Reported measurements

Rb (Im-3m, bcc) | experimental | Poisson's ratio 0.29
CaSrZnYbLi0.55Mg0.45 (amorphous) | experimental | Poisson's ratio 0.283
Al6Si2O13 (ceramic, mullite, ceramic body) | experimental | Poisson's ratio 0.3
Na (Im-3m, polycrystal, bcc, derived from measured elastic moduli) | experimental | Poisson's ratio 0.32